Experimental results

compound	Debye temperature (experimental) [K]
RbBr (elastic)	129
Mo (Debye fit where heat capacity is half the Dulong-Petit value, calorimetric)	380